PrCuAl (Fe2P type) by measurement -> magnetic order ferromagnetic
GdH2.3 (dihydride phase) by measurement -> magnetic order antiferromagnetic
NH4MnF3 by measurement -> magnetic order antiferromagnetic
Sr2CrO4 (I4/mmm, powder, K2NiF4 type) by measurement -> magnetic order antiferromagnetic
FeVO4 (Cmcm, CrVO4-type (FeVO4-II)) by measurement -> magnetic order antiferromagnetic
YBa2Cu3O6 (stated for YBa2Cu3O6+x with x below 0.4, at low temperature) by measurement -> magnetic order antiferromagnetic
Fe7Se8 (3c) by measurement -> magnetic order ferrimagnetic
PrBa2Cu2NbO8 by measurement -> magnetic order antiferromagnetic
MnNi3 (atomically ordered state) by measurement -> magnetic order ferromagnetic
CeRh3B2 (itinerant electron) by measurement -> magnetic order ferromagnetic
Gd0.14Cu0.86 (amorphous, film) by measurement -> magnetic order ferromagnetic
Mn4N0.75C0.25 (fcc) by measurement -> magnetic order ferrimagnetic